For Sr2SnS3F2, the forbidden gap is 3.06 eV. Cs2SnP2Se6 is characterized by a forbidden gap of 2.06 eV.